Measured properties

| formula | density [g/cm³], measured |
|---|---|
| LiNi0.8Co0.2O2 (film, α-NaFeO2 type, dense PLD film grown above 400 °C) | 4.8 |
| Sr3ZnNb2O9 (P-3m1, 1:2 ordered hexagonal perovskite, theoretical density from lattice parameters) | 5.667 |
| VN (Fm-3m, NaCl type) | 6.102 |
| CaMg(CO3)2 (R-3, dolomite, 298 K) | 2.85 |
| LiYbF4 | 6.09 |
| K6Al4BSi6O20(OH)4Cl (P-421c, kalborsite, calculated from X-ray cell) | 2.48 |
| GaS (P63/mmc) | 3.864 |
| CaO (300 K) | 3.349 |
| (NH4)2CuCl4(H2O)2 (tetragonal, 298 K) | 1.993 |
| LiYF4 (300 K) | 3.98 |
| Ag2S (argentite, cubic (II), 462 K) | 7.125 |
| (NH4)2PtCl4 (298 K) | 2.936 |